KAlSiO4 (at 589 nm, kalsilite, natural crystal, about 95% K end-member, along c) | measured | refractive index 1.533
Ca2SiO4 (P21/c, at 589 nm, β (larnite), synthetic, greatest principal value) | measured | refractive index 1.74
Hg3OCl4 (at 589 nm) | measured | refractive index 2.001
Al2(SO4)3(H2O)18 (at 589 nm, alunogenite, greatest principal value) | measured | refractive index 1.483
Y2O3 (film, at 550 nm, sputtered film) | measured | refractive index 1.9
PbFe3(PO4)(SO4)(OH)6 (at 589 nm, corkite, mean index, natural crystal from Dernbach) | measured | refractive index 1.96
Ca4Be3AlSi9O25(OH)3 (at 589 nm, bavenite, natural, Be-rich Al-poor end, greatest principal value) | measured | refractive index 1.5957
FeAl2(PO4)2(OH)2(H2O)7 (P-1, at 589 nm, vauxite, middle principal value) | measured | refractive index 1.555
Na2Cu(SO4)2(H2O)2 (P21/c, at 589 nm, kroehnkite, greatest principal value) | measured | refractive index 1.601
NaCl (optical frequencies) | measured | refractive index 1.5
CoSO4(H2O)6 (C2/c, at 589 nm, moorhouseite, middle principal value) | measured | refractive index 1.497
Cu (Fm-3m, at 589 nm, fcc) | measured | refractive index 0.64
AsI3 (at 589 nm, in the basal plane) | measured | refractive index 2.59
Al2(AsO4)(OH)3(H2O)3 (at 589 nm, bulachite, greatest principal value) | measured | refractive index 1.548
MnSiF6(H2O)6 (at 589 nm, along c) | measured | refractive index 1.3742
FeSO4(OH)(H2O)2 (Pnma, at 589 nm, parabutlerite, least principal value) | measured | refractive index 1.598